As measured, LiH (deuteride ion, one-dimensional semi-infinite model, for D, 672 to 823 K) is found to have an activation energy of diffusion of 22.1 kcal/mol.
As measured, Ag0.92Au0.08 (for Ag, 927 to 1218 K) is found to have an activation energy of diffusion of 44.79 kcal/mol.
Al (polycrystal, for Pd, 673 to 903 K) was studied experimentally, and its activation energy of diffusion equals 20.2 kcal/mol.
W (for W) was studied experimentally, and its activation energy of diffusion equals 143 kcal/mol.
As measured, Fe0.93Si0.07 (for Si, 1403 to 1493 K) is found to have an activation energy of diffusion of 44 kcal/mol.
As measured, Pu (polycrystal, δ, for Pu, 623 to 713 K) is found to have an activation energy of diffusion of 23.8 kcal/mol.
Fe0.9901Cr0.0099 (14C tracer, for C, 773 to 1073 K) was studied experimentally, and its activation energy of diffusion equals 33.6 kcal/mol.
As measured, Al0.5Ni0.5 (polycrystal, for Ni, 1273 to 1623 K) is found to have an activation energy of diffusion of 73.4 kcal/mol.
UO2 (polycrystal, for Zr, 1393 to 1692 K) was studied experimentally, and its activation energy of diffusion equals 59.2 kcal/mol.
Mg2SiO4 (forsterite, self-diffusion, O18 tracer, for O) was studied experimentally, and its activation energy of diffusion equals 85 kcal/mol.
Nb (interdiffusion, for Mo, 2073 to 2438 K) was studied experimentally, and its activation energy of diffusion equals 132 kcal/mol.
As measured, KCl (for He, 353 to 523 K) is found to have an activation energy of diffusion of 9 kcal/mol.